Values from experiment

[experimental] PdCu3 (cubic): unit cell = a = 3.7 Å
[experimental] MgFe4(SO4)6(OH)2(H2O)20 (magnesiocopiapite): unit cell = a = 7.34 Å, b = 18.82 Å, c = 7.39 Å
[experimental] NaWO3 (perovskite, cubic perovskite cell): unit cell = a = 3.84 Å
[experimental] Rb2TbO3 (orthorhombic): unit cell = a = 10.9 Å, b = 7.29 Å, c = 6.13 Å
[experimental] Sr5Nb4TiO17 (orthorhombic layered perovskite, 298 K): unit cell = a = 5.66 Å, b = 32.52 Å, c = 3.95 Å
[experimental] SnS: unit cell = a = 4.34 Å, b = 11.2 Å, c = 3.99 Å
[experimental] Y2Fe14B (P42/mnm, 298 K): unit cell = a = 8.75 Å
[experimental] Eu (Im-3m, bcc, average of determinations, 298 K): unit cell = a = 4.58 Å
[experimental] EuS (cubic): unit cell = a = 5.97 Å
[experimental] Zr94Sc11Y1O206 (t' (tetragonal), face-centred pseudo-cubic cell): unit cell = a = 5.09 Å, c = 5.12 Å
[experimental] CaMoO4 (I41/a, powellite, synthetic, annealed at 1000 C): unit cell = a = 5.22 Å, c = 11.43 Å
[experimental] Cu2CoSiS4 (orthorhombic): unit cell = a = 7.38 Å, b = 6.38 Å, c = 6.12 Å